Values from experiment

composition, source, density [g/cm³]
"IrSn1.5S1.5 (skutterudite-type, ordered anions, 298 K)", lab-measured, 8.42
"Ni (specific gravity 60/60 F, 289 K)", lab-measured, 8.9
Na2H2P2O7(H2O)6 (monoclinic), lab-measured, 1.848
BaB2O4, lab-measured, 3.74
"Mg3Si4O10(OH)2 (talc, approximate, natural mineral)", lab-measured, 2.78
"Th (alpha, fcc, 298 K)", lab-measured, 11.72
"BN (cubic, 298 K)", lab-measured, 3.47
Pd3B, lab-measured, 10.925
"Be2SiO4 (phenacite, specific gravity of mineral)", lab-measured, 2.98
Y3Fe5O12 (298 K), lab-measured, 5.17
FeB (orthorhombic), lab-measured, 6.73
"LaC2 (I4/mmm, CaC2 type)", lab-measured, 5.32
YAlO3, lab-measured, 5.35
"MoCl2 (amorphous, 298 K)", lab-measured, 3.714
"AlN (P63mc, wurtzite)", lab-measured, 3.244
"P (violet, 298 K)", lab-measured, 2.35
CaSnSiO5 (malayaite), lab-measured, 4.3
YBa2Cu3O7 (X-ray density from unit cell dimensions), lab-measured, 6.383
NH4NiCl3(H2O)6 (298 K), lab-measured, 1.654
ZnCO3 (smithsonite), lab-measured, 4.35
"(NH4)2MgH2(PO4)2(H2O)4 (Pbca, schertelite, calculated from X-ray cell)", lab-measured, 1.83
"Mg1.84Fe0.16SiO4 (Pnma, olivine, 298 K)", lab-measured, 3.299
NaBr (298 K), lab-measured, 3.26
Na2B4O5(OH)4(H2O)3 (tincalconite), lab-measured, 1.9
"Li2SO4 (α, monoclinic, 293 K)", lab-measured, 2.221
Au (hard drawn), lab-measured, 19.32
"Lu2O3 (ceramic, Eu,Tb-doped scintillator)", lab-measured, 9.4
"Pu (ε, 763 K)", lab-measured, 16.48
"BP (cubic, 298 K)", lab-measured, 2.9
"SrAl(OH)F4(H2O) (tikhonenkovite, measured specific gravity)", lab-measured, 3.26
Ba3Ni2Fe24O41 (Z-type hexagonal ferrite), lab-measured, 5.35
NiO (bunsenite), lab-measured, 6.72